Values from experiment

[experimental] NaV2O4 (Pnma, calcium ferrite type): Néel temperature = 140 K
[experimental] Mn3Rh (Pm-3m, cubic): Néel temperature = 853 K